Bandgap
- TlS₂: 1.4 eV
- Tl₂Au₄S₃: 1.63 eV
- thallium monochloride: 3.2 eV
- thallium bismuth sulfide (TlBiS₂): 0.4 eV
- AgTlS₂: 1.1 eV
- TlNi₂Se₂: 0 eV